Measured properties

composition, source, saturation magnetostriction [10⁻⁶]
"Ni3Fe (atomically disordered, along [111], 298 K)", experimental, 5
"Fe (α, along [100], 4.2 K)", experimental, 26